Laboratory data

Fe (α, bcc) by measurement -> Curie temperature 766 °C
Fe0.966Si0.034 by measurement -> Curie temperature 750 °C
Mn0.55Al0.45 (polycrystal, body-centered tetragonal, metastable phase, nominal composition, aged at 500 C for 1 h) by measurement -> Curie temperature 350 °C
Fe (α) by measurement -> Curie temperature 769 °C
Fe0.56Ni0.44 (45% Ni permalloy, taken as weight percent) by measurement -> Curie temperature 440 °C
Fe7S8 (monoclinic pyrrhotite, approximate) by measurement -> Curie temperature 300 °C
Co0.35Fe0.65 (approximate composition, typical value) by measurement -> Curie temperature 980 °C
Fe3O4 by measurement -> Curie temperature 590 °C